Values from experiment

In the laboratory, MnF2 (Fm-3m, fluorite, to PbCl2 type) shows a transition pressure of 15 GPa.
According to lab measurements, Ba (II, to Ba III, 298 K) has a transition pressure of 12 GPa.
According to lab measurements, PbSe (to unspecified high-pressure polymorph) has a transition pressure of 4.2 GPa.
According to lab measurements, SbCl3 (I, to phase II, 323 K) has a transition pressure of 0.35 GPa.
In the laboratory, Ti (to delta, 300 K) shows a transition pressure of 150 GPa.
According to lab measurements, SrZrO3 (orthorhombic perovskite, to cubic) has a transition pressure of 25 GPa.
According to lab measurements, H2O (ice VI, to ice VII or VIII, at VI-VII-VIII triple point, temperature approximate, 273 K) has a transition pressure of 2.1 GPa.
According to lab measurements, KSCN (I, to II, 481.5 K) has a transition pressure of 0.39 GPa.
In the laboratory, Sb2O3 (Fd-3m, cubic Sb4O6, second-order isostructural transition, methanol-ethanol medium) shows a transition pressure of 3.5 GPa.
According to lab measurements, PbTe (Pnma, Pnma high-pressure phase, to CsCl type, approximate) has a transition pressure of 18 GPa.
In the laboratory, Fe3O4 (Fd-3m, magnetite, approximate observed onset, to high-pressure phase) shows a transition pressure of 21 GPa.
According to lab measurements, Fe3O4 (Fd-3m, magnetite, inverse spinel, to monoclinic structure, approximate) has a transition pressure of 20 GPa.
According to lab measurements, Sb2O3 (Fd-3m, senarmontite, second isostructural second-order transition) has a transition pressure of 12 GPa.
According to lab measurements, Ni2SiO4 (olivine, to spinel (first formed), approximate, 1273 K) has a transition pressure of 3 GPa.
In the laboratory, FeS (P-62c, troilite, to orthorhombic MnP-type (Pnma), 298 K) shows a transition pressure of 3 GPa.
According to lab measurements, FeO (powder, cubic, to rhombohedral structure) has a transition pressure of 12 GPa.
According to lab measurements, MgSO4(H2O)7 (epsomite, first of three transitions, 298 K) has a transition pressure of 1.4 GPa.
In the laboratory, As (Pm-3m, simple cubic (As-II), to monoclinic incommensurate composite (As-III)) shows a transition pressure of 46 GPa.
According to lab measurements, Eu (h (hexagonal close-packed), to mS4) has a transition pressure of 32 GPa.
According to lab measurements, Sc2(WO4)3 (first structural transition, from the initial ambient phase, 298 K) has a transition pressure of 0.6 GPa.
In the laboratory, ZrSiO4 (zircon, to scheelite-type structure, 1173 K) shows a transition pressure of 12 GPa.
In the laboratory, Sr (to Sr-IV, 300 K) shows a transition pressure of 35 GPa.
In the laboratory, PbS (cubic, to orthorhombic structure) shows a transition pressure of 2.4 GPa.
In the laboratory, FeS (Pnma, MnP type, to monoclinic (P21/a), troilite starting material, 298 K) shows a transition pressure of 7 GPa.
In the laboratory, AlSb (F-43m, sphalerite, to orthorhombic or tetragonal white-tin-like structure) shows a transition pressure of 7.7 GPa.
According to lab measurements, MgSiO3 (perovskite, to CaIrO3-type post-perovskite (Cmcm), high temperature) has a transition pressure of 120 GPa.
In the laboratory, Si (I41/amd, beta-tin, to primitive hexagonal structure) shows a transition pressure of 15 GPa.
According to lab measurements, Ho2O3 (C2/m, monoclinic B-type, to hexagonal A-type, on compression) has a transition pressure of 15 GPa.
In the laboratory, H2O (ice Ih, to ice III, at triple point with liquid, 250.85 K) shows a transition pressure of 0.21 GPa.
In the laboratory, ZnTe (first of two listed transitions) shows a transition pressure of 9.6 GPa.
In the laboratory, Ca (bcc, to simple cubic) shows a transition pressure of 32 GPa.
In the laboratory, HfO2 (P21/c, monoclinic baddeleyite, to orthorhombic I (Pbca), 298 K) shows a transition pressure of 4.3 GPa.